Measured properties

Measurements on Cu7GeS5I (cubic, calculated from X-ray cell) yield a density of 5.314 g/cm³.
By experiment, one obtains for Hg2Cl2 (calomel) a density of 7.2 g/cm³.
Measurements on SnSe (Pnma) yield a density of 6.179 g/cm³.
By experiment, one obtains for KNaCO3(H2O)6 (monoclinic) a density of 1.633 g/cm³.
Measurements on Cu0.8305Mn0.1695 (290 K) yield a density of 8.3183 g/cm³.
By experiment, one obtains for Si3N4 (amorphous, film, CVD) a density of 3.1 g/cm³.
By experiment, one obtains for Cu3VS4 (sulvanite, specific gravity, natural mineral) a density of 4 g/cm³.
By experiment, one obtains for Mg3Si4O10(OH)2 (talc) a density of 2.75 g/cm³.
Measurements on Dy2O3 (hexagonal) yield a density of 8.012 g/cm³.
Measurements on PbO yield a density of 9.21 g/cm³.
By experiment, one obtains for Ir (300 K) a density of 22.52 g/cm³.
By experiment, one obtains for SnF2 (monoclinic, 292 K) a density of 4.78 g/cm³.
Measurements on PbUO2SiO4(H2O) (kasolite) yield a density of 6.46 g/cm³.
Measurements on AgPbSb3S6 (andorite) yield a density of 5.38 g/cm³.
By experiment, one obtains for Pb3As4S9 (baumhauerite, triclinic, calculated from X-ray cell) a density of 5.4 g/cm³.
Measurements on Cu1.79S (digenite, deformed fluorite, cubic, X-ray density, Cu-rich side, 298 K) yield a density of 5.605 g/cm³.
By experiment, one obtains for NaCN (298 K) a density of 1.6 g/cm³.
Measurements on Y3Sc2Ga3O12 (Ia-3d, garnet, Nd,Cr-doped laser crystal) yield a density of 5.36 g/cm³.
By experiment, one obtains for TiO2 (riesite) a density of 4.37 g/cm³.
By experiment, one obtains for HgCl (I4/mmm, calomel) a density of 7.16 g/cm³.
By experiment, one obtains for Mg3Al2(SiO4)3 (Ia-3d, pyrope) a density of 3.6 g/cm³.
By experiment, one obtains for Gd (298 K) a density of 7.97 g/cm³.
Measurements on FeWO4 (P2/c, ferberite) yield a density of 7.6 g/cm³.
Measurements on Ga (293 K) yield a density of 5.912 g/cm³.
Measurements on Fe2Si2O6 (P21/c, clinoferrosilite, calculated from X-ray cell) yield a density of 4 g/cm³.
Measurements on Mg3N2 (298 K) yield a density of 2.71 g/cm³.
By experiment, one obtains for LuC2 a density of 8.73 g/cm³.
Measurements on Al2O3 (R-3c, α-Al2O3, X-ray density, 298 K) yield a density of 3.986 g/cm³.
By experiment, one obtains for Ag2Ga2SiS6 (α, tetragonal, X-ray density) a density of 3.9783 g/cm³.
By experiment, one obtains for HgS (cinnabar) a density of 8.18 g/cm³.
By experiment, one obtains for Ca2Al2O5 (Ima2, X-ray density) a density of 3.481 g/cm³.
By experiment, one obtains for PbCu(SO4)(OH)2 (P21/m, linarite) a density of 5.35 g/cm³.